SiC (density 3.120 g/cm3, 298 K) by measurement -> Young's modulus 410.4 GPa
Ta (film, β) by measurement -> Young's modulus 188 GPa
TiSi2 (1273 K) by measurement -> Young's modulus 200 GPa
C (diamond) by measurement -> Young's modulus 1170 GPa